Laboratory data

compound	piezoelectric coefficient e33 (experimental) [C/m²]
K0.5Na0.5NbO3 (ceramic, 0.5 mol% K4CuNb8O23 added, poled, 298 K)	8.4
AlN (hexagonal, extracted by fitting measured SAW data)	1.6
AlN (P63mc, film, wurtzite, epitaxial, dc magnetron sputtered on (0001) Al2O3)	1.6